Researchers measured NiCl2 (298 K) and found that its heat capacity is 78 J/(mol K).

Researchers measured Sn (cast, mean over the temperature range, 294 to 382 K) and found that its heat capacity is 27.4 J/(mol K).

Researchers measured Al2F6(H2O)7 (mean over range, 288 to 326 K) and found that its heat capacity is 423 J/(mol K).

Researchers measured Se (mean over the range, 273 to 373 K) and found that its heat capacity is 26.8 J/(mol K).

When CaFe2O4 (300 K) is measured, the heat capacity is 153.7 J/(mol K).

Researchers measured Sm (R-3m, α, rhombohedral Sm type, 298 K) and found that its heat capacity is 29.5 J/(mol K).

Researchers measured Pd and found that its heat capacity is 26.4 J/(mol K).

When SrO (298 K) is measured, the heat capacity is 45 J/(mol K).

Researchers measured Ca3(PO4)2 (298 K) and found that its heat capacity is 228 J/(mol K).

Researchers measured Al (293 K) and found that its heat capacity is 24.4 J/(mol K).

When Ni (mean over 0-100 C, 273 to 373 K) is measured, the heat capacity is 27.1 J/(mol K).

When Hg2Cl2 (280 to 372 K) is measured, the heat capacity is 103 J/(mol K).